Experimental results

KCl (anion diffusion via vacancy pairs only, from fit to tracer diffusion data, for Cl) by measurement -> activation energy of diffusion 2.49 eV
ZnAl2O4 (Fd-3m, spinel, 65Zn tracer, for Zn) by measurement -> activation energy of diffusion 3.39 eV
Ag (for Sb) by measurement -> activation energy of diffusion 1.7086 eV
NiCr2O4 (Fd-3m, spinel, 63Ni tracer, for Ni) by measurement -> activation energy of diffusion 2.66 eV
CoO (chemical diffusion, not self-diffusion, for Co) by measurement -> activation energy of diffusion 1.0407 eV
Cu2O (approximate, lattice diffusion, at fixed oxygen pressure, for O) by measurement -> activation energy of diffusion 1.5 eV
SiO2 (tritium, for H, 473 to 1073 K) by measurement -> activation energy of diffusion 1.83 eV
Si (effective diffusivity, enhanced low-temperature regime, approximate, for O, 623 to 973 K) by measurement -> activation energy of diffusion 1.5 eV